Laboratory data

composition & method & standard entropy [J/(mol K)] \\
\hline
CoSO4 (298 K) & experiment & 117.36 \\
As2O3 (Fd-3m, arsenolite, 298 K) & experiment & 107.1 \\
Pb2O3 (monoclinic, 298 K) & experiment & 152 \\
CePO4 (P21/c, monazite, 298 K) & experiment & 119.97 \\
Fe2O3(H2O) (298 K) & experiment & 118.8 \\
SnS2 (hexagonal, 298 K) & experiment & 87.4 \\
Ca4Al2(SO4)0.5Cl(OH)12(H2O)6 (AFm, 298 K) & experiment & 820 \\
S (α, 298 K) & experiment & 31.8 \\